Experiments find that Cu (mean over range, 273 to 373 K) has a heat capacity of 25 J/(mol K).